Experiment gives Fe (ferrite, bcc, interstitial solute, for C) an activation energy of diffusion of 0.83 eV.
Experiment gives Fe (γ, for C) an activation energy of diffusion of 1.47 eV.
Experiments find that Cu0.948Zn0.052 (α-brass, for Cu, 1043 to 1193 K) has an activation energy of diffusion of 1.92 eV.
Experiments find that Ni (for C) has an activation energy of diffusion of 1.3963 eV.
Experiments find that Si (for Sb, 1273 to 1473 K) has an activation energy of diffusion of 4.08 eV.
Experiments find that Si (low impurity concentration, for Al, along [111]) has an activation energy of diffusion of 3.36 eV.
Experiment gives CdTe (Cd-saturated crystals, for Te, 783 to 1203 K) an activation energy of diffusion of 1.42 eV.
Experiment gives Ti0.95U0.05 (interdiffusion in Ti-U, for U, 1223 to 1348 K) an activation energy of diffusion of 1.3009 eV.